According to lab measurements, P4O10 has a melting point of 693 K. In the laboratory, YbBr2 shows a melting point of 945 K. According to lab measurements, CrB2 (hexagonal) has a melting point of 2420 K. According to lab measurements, Li8ZrO6 has a melting point of 1570 K. According to lab measurements, Nb (bcc) has a melting point of 2790 K. According to lab measurements, P2O5 (layer form) has a melting point of 820 K. In the laboratory, K (bcc) shows a melting point of 335 K. In the laboratory, AlBr3 shows a melting point of 371 K. According to lab measurements, MoC (approximate) has a melting point of 2960 K. According to lab measurements, SO3 (rhombic) has a melting point of 290 K. In the laboratory, Sb2Se3 (Pnma) shows a melting point of 885 K. According to lab measurements, WO3 (monoclinic) has a melting point of 1750 K. According to lab measurements, TlF (β) has a melting point of 595 K. In the laboratory, HCl (solid) shows a melting point of 159 K. According to lab measurements, Fe2O3 (R-3c, corundum structure) has a melting point of 1840 K. According to lab measurements, CsReO4 has a melting point of 893 K. According to lab measurements, Mg2P2O7 has a melting point of 1660 K. According to lab measurements, Cu2S (γ) has a melting point of 1400 K. According to lab measurements, Ni3Al (Pm-3m, L12) has a melting point of 1660 K. According to lab measurements, SrHfO3 (perovskite) has a melting point of 3200 K. According to lab measurements, In2Te3 (cubic) has a melting point of 944 K. In the laboratory, W shows a melting point of 3690 K. In the laboratory, Mg2Pb shows a melting point of 828 K. According to lab measurements, CuF2 (monoclinic) has a melting point of 1100 K.